## NH4HCO3 (teschemacherite)
Lab-measured results
density: 1.57 g/cm³

## Si3N4 (ceramic, HIP sintered)
Lab-measured results
density: 3.2 g/cm³

## Ca2Fe2Sb2O3(AsO3)4 (I41/amd, stenhuggarite)
Lab-measured results
density: 4.63 g/cm³

## Sb2O4 (cervantite)
Lab-measured results
density: 6.5 g/cm³

## Bi2Se3 (R-3m)
Lab-measured results
density: 7.67 g/cm³

## Na2EuSiSe4 (trigonal, calculated from X-ray cell)
Lab-measured results
density: 4.396 g/cm³

## Bi2ZnB2O7 (Pba2, orthorhombic)
Lab-measured results
density: 7.036 g/cm³

## Na6Si2Te6 (P21/c, K6Sn2Te6 type)
Lab-measured results
density: 3.7 g/cm³

## Co(ReO4)2
Lab-measured results
density: 5.33 g/cm³

## CaCO3(H2O)6 (C2/c, ikaite, X-ray density from cell)
Lab-measured results
density: 1.831 g/cm³

## Co2F6(H2O)2 (rhombohedral)
Lab-measured results
density: 2.19 g/cm³

## CsIBr2 (Pnma, orthorhombic)
Lab-measured results
density: 4.2 g/cm³

## Cu2HgGeS4 (tetragonal, low-temperature modification)
Lab-measured results
density: 5.5339 g/cm³

## Pb2Ag5Sb13S24 (Pnma, roschinite)
Lab-measured results
density: 5.36 g/cm³

## PmBr3
Lab-measured results
density: 5.38 g/cm³

## Ta4AlC3 (α, 413 MAX phase, theoretical density from lattice parameters)
Lab-measured results
density: 12.92 g/cm³

## Mg3Si4O10(OH)2 (talc)
Lab-measured results
density: 2.832 g/cm³

## CaS (oldhamite, specific gravity)
Lab-measured results
density: 2.58 g/cm³

## Al(UO2)2(PO4)2(OH)(H2O)8 (threadgoldite, calculated from X-ray cell)
Lab-measured results
density: 3.32 g/cm³

## USi3 (Pm-3m, L12 type)
Lab-measured results
density: 8.15 g/cm³

## ThSn3 (Pm-3m, powder, L12, 298 K)
Lab-measured results
density: 9.3 g/cm³

## AgNO3 (rhombic)
Lab-measured results
density: 4.35 g/cm³

## PbBr2 (given as specific gravity)
Lab-measured results
density: 6.67 g/cm³

## Ga2O3 (R-3c, α, corundum)
Lab-measured results
density: 6.4666 g/cm³